Laboratory data

Experiment gives CuInP2S6 (ferrielectric transition) a ferroelectric Curie temperature of 313 K.
Experiment gives Zn0.91Cr0.09O (film) a ferroelectric Curie temperature of 370 K.
Experiments find that BaTiO3 (perovskite, cubic to tetragonal transition on cooling, approximate) has a ferroelectric Curie temperature of 396 K.
Experiments find that Sr0.67Ba0.33Nb2O6 has a ferroelectric Curie temperature of 333 K.
Experiments find that Zn0.9Li0.1O (ceramic, cold-pressed and sintered, nominal composition) has a ferroelectric Curie temperature of 330 K.
Experiment gives K0.95Li0.05Ta0.5Nb0.5O3 (cooling run) a ferroelectric Curie temperature of 357 K.
Experiment gives KTa0.95Nb0.05O3 (approximate value) a ferroelectric Curie temperature of 60 K.
Experiments find that BaTiO3 (approximate, cubic to tetragonal) has a ferroelectric Curie temperature of 390 K.